Experimental results

## ZnSe (300 K)
Lab-measured results
spin-orbit splitting of the valence band: 0.45 eV

## CdTe (293 K)
Lab-measured results
spin-orbit splitting of the valence band: 0.89 eV

## ZnTe
Lab-measured results
spin-orbit splitting of the valence band: 1 eV

## CdTe (film, polycrystalline film)
Lab-measured results
spin-orbit splitting of the valence band: 0.88 eV